Reported measurements

Cu2(AsO4)(OH) (olivenite, from specific gravity) by measurement -> density 4.5 g/cm³
Al2SiO5 (sillimanite) by measurement -> density 3.2 g/cm³
GeTe (distorted NaCl type) by measurement -> density 6.3 g/cm³
CaCO3(H2O) (P3112, monohydrocalcite) by measurement -> density 2.4 g/cm³
Cr (99.94% Cr, annealed rod, 298 K) by measurement -> density 7.2 g/cm³
TiB2 (ceramic, near-full-density sintered or hot-pressed) by measurement -> density 4.5 g/cm³
KAlSi2O6 (leucite, specific gravity) by measurement -> density 2.5 g/cm³
MoTe2 (hexagonal, 298 K) by measurement -> density 7.7 g/cm³
Mg2(CO3)(HBO3)(H2O)5 (P2/m, canavesite, calculated from X-ray cell) by measurement -> density 1.8 g/cm³
Ag3AsS3 (proustite, specific gravity of mineral) by measurement -> density 5.5 g/cm³
NaCa2Al5Si5O20(H2O)6 (thomsonite) by measurement -> density 2.3 g/cm³
NH4CN (298 K) by measurement -> density 1.1 g/cm³